{"formula": "KAl(MoO4)2 (P-3m1)", "source": "measured", "density [g/cm³]": 3.4}
{"formula": "NaNO2 (298 K)", "source": "measured", "density [g/cm³]": 2.157}
{"formula": "TiO2 (anatase)", "source": "measured", "density [g/cm³]": 3.84}
{"formula": "As (grey metallic form)", "source": "measured", "density [g/cm³]": 5.73}
{"formula": "Mg5Si2O8F2 (P21/c, chondrodite, 298 K)", "source": "measured", "density [g/cm³]": 3.136}
{"formula": "Mg2GeO4 (Pnma, olivine, 298 K)", "source": "measured", "density [g/cm³]": 4.029}
{"formula": "Ca4Mn3(BO3)3(CO3)O3 (P63, gaudefroyite)", "source": "measured", "density [g/cm³]": 3.44}
{"formula": "C (graphite)", "source": "measured", "density [g/cm³]": 2.25}
{"formula": "Cs8Mo30S32 (R-3, X-ray density from lattice parameters)", "source": "measured", "density [g/cm³]": 5.13}
{"formula": "CrF3(H2O)4", "source": "measured", "density [g/cm³]": 2.266}
{"formula": "AgI (iodyrite)", "source": "measured", "density [g/cm³]": 5.5}
{"formula": "Pr (bcc)", "source": "measured", "density [g/cm³]": 6.64}
{"formula": "Si3N4 (nominal value, 300 K)", "source": "measured", "density [g/cm³]": 3.2}
{"formula": "ThC", "source": "measured", "density [g/cm³]": 10.7}
{"formula": "Ca0.24Na0.76Al1.24Si2.76O8 (plagioclase feldspar, natural mineral)", "source": "measured", "density [g/cm³]": 2.64}
{"formula": "K4Pb6(PO4)4(SO4)2 (hexagonal, calculated from X-ray cell)", "source": "measured", "density [g/cm³]": 5.324}
{"formula": "Cr (Im-3m, bcc, 293 K)", "source": "measured", "density [g/cm³]": 7.2}
{"formula": "Pb3SO6 (β, monoclinic)", "source": "measured", "density [g/cm³]": 7.6}
{"formula": "(N2H5)2GeF6 (monoclinic, specific gravity relative to water at 25 C, 298 K)", "source": "measured", "density [g/cm³]": 2.406}
{"formula": "BaAl2(CO3)2(OH)4(H2O)3 (P-1, hydrodresserite, calculated from X-ray cell)", "source": "measured", "density [g/cm³]": 2.817}
{"formula": "AlP (zincblende, 298 K)", "source": "measured", "density [g/cm³]": 2.42}
{"formula": "Ca3Al7(SiO4)3(PO4)4(OH)3(H2O)16.5 (perhamite, hexagonal)", "source": "measured", "density [g/cm³]": 2.64}
{"formula": "SrSc2O4", "source": "measured", "density [g/cm³]": 4.59}
{"formula": "Au0.665Cu0.335 (298 K)", "source": "measured", "density [g/cm³]": 16.47}
{"formula": "Ag8GeTe2S4 (alburnite, calculated from X-ray cell)", "source": "measured", "density [g/cm³]": 7.828}
{"formula": "PuAl4 (Imma, UAl4 type)", "source": "measured", "density [g/cm³]": 6.02}
{"formula": "Ca6Mn2(SO4)2(CO3)2(OH)12(H2O)24 (P63, jouravskite)", "source": "measured", "density [g/cm³]": 1.95}
{"formula": "Cu (polycrystal, annealed, from specific gravity)", "source": "measured", "density [g/cm³]": 8.89}
{"formula": "ZrO2 (monoclinic)", "source": "measured", "density [g/cm³]": 5.65}
{"formula": "AlN (P63mc, wurtzite, theoretical (fully dense) density)", "source": "measured", "density [g/cm³]": 3.26}
{"formula": "Ni(BrO3)2(H2O)6 (Pa-3, cubic)", "source": "measured", "density [g/cm³]": 2.6}
{"formula": "FeSn(OH)6 (natanite)", "source": "measured", "density [g/cm³]": 3.83}